- Ti3O5 (α (monoclinic), 298 K): monoclinic angle β (experimental) 91.58 °
- CsBi4Te6: monoclinic angle β (experimental) 101.44 °